Reported measurements

Q: What density has been measured for NaCl (halite, approximate, 298 K)?
A: 2.16 g/cm³.

Q: What density has been measured for K2FeGe3Se8 (monoclinic, calculated from X-ray cell, 153 K)?
A: 4.133 g/cm³.

Task: give the experimental result for SrTiO3.
Answer: density 5.117 g/cm³

Task: give the experimental result for FeS (α).
Answer: density 4.74 g/cm³

Q: What density has been measured for Cu(UO2)2(SO4)2(OH)2(H2O)8 (johannite, calculated from X-ray cell)?
A: 3.44 g/cm³.

Task: give the experimental result for Na3NbO4 (monoclinic).
Answer: density 3.84 g/cm³

Task: give the experimental result for MnF2 (orthorhombic high-pressure phase (II), X-ray density).
Answer: density 3.99 g/cm³

Task: give the experimental result for BaY2F8 (monoclinic).
Answer: density 4.97 g/cm³

Task: give the experimental result for (NH4)5V3BP3O19(H2O) (triclinic, calculated from X-ray cell).
Answer: density 2.066 g/cm³

Task: give the experimental result for La2S3.
Answer: density 4.86 g/cm³

Task: give the experimental result for FeTiO3 (R-3, ilmenite, specific gravity).
Answer: density 4.7 g/cm³

Task: give the experimental result for Nb2SnC.
Answer: density 8.4 g/cm³

Q: What density has been measured for SiC (whiskers)?
A: 3.15 g/cm³.

Task: give the experimental result for KAl3Si3O10(OH)2 (muscovite, 300 K).
Answer: density 2.834 g/cm³

Q: What density has been measured for Sb2O3 (Pccn, valentinite, X-ray density from cell)?
A: 5.828 g/cm³.

Q: What density has been measured for S (S6)?
A: 2.209 g/cm³.

Task: give the experimental result for LiAlSi2O6(H2O) (bikitaite).
Answer: density 2.34 g/cm³

Q: What density has been measured for Au0.744Cu0.256?
A: 17.18 g/cm³.

Task: give the experimental result for HAl(UO2)4(PO4)4(H2O)32 (tetragonal, calculated from X-ray cell).
Answer: density 2.67 g/cm³

Task: give the experimental result for MnCO3 (R-3c, rhodochrosite).
Answer: density 3.5 g/cm³

Q: What density has been measured for (NH4)2SO4 (293 K)?
A: 1.774 g/cm³.

Q: What density has been measured for OsB1.1 (hexagonal, theoretical density from lattice)?
A: 16.32 g/cm³.

Task: give the experimental result for HfGeTe (tetragonal).
Answer: density 9.88 g/cm³

Task: give the experimental result for Te0.14Se0.86 (amorphous).
Answer: density 4.54 g/cm³

Task: give the experimental result for CsClO4 (277 K).
Answer: density 3.33 g/cm³

Q: What density has been measured for Hg(SCN)2 (monoclinic, 298 K)?
A: 3.71 g/cm³.

Q: What density has been measured for Al2O3 (corundum, ruby)?
A: 4 g/cm³.

Task: give the experimental result for Te2Br (Pnma, orthorhombic).
Answer: density 5.8 g/cm³

Q: What density has been measured for Ca3(B3O3(OH)6)2(H2O)2 (C2/c, nifontovite, X-ray density)?
A: 2.36 g/cm³.

Task: give the experimental result for NaClO(H2O)5.
Answer: density 1.6 g/cm³

Q: What density has been measured for Ce3Fe27.5V1.5H6.5 (C2/m, powder)?
A: 7.633 g/cm³.

Q: What density has been measured for As (hexagonal, specific gravity of natural mineral)?
A: 5.7 g/cm³.